Laboratory data

composition	optical gap (experimental) [eV]
In2O3 (film, 4.7e+20 carriers per cm³, thermally evaporated, degenerate n-type)	3.56
AgBr (indirect-exciton absorption threshold, with phonon emission, optical absorption, 4.2 K)	2.69
ZnRh2O4 (amorphous, X-ray amorphous; reported as band gap)	2.1
BiSI (light polarised E parallel to c, along c)	1.56
Bi2MoO6 (γ)	2.7
CdS (film, cubic (zincblende), chemical bath deposited on glass, as deposited, optical transmission and reflection, 298 K)	2.45
ZnIn2S4 (nanosheet component of WO3 composite)	2.4
ZrO2 (film, mixed monoclinic and orthorhombic, as-deposited by sputtering, unannealed)	5.82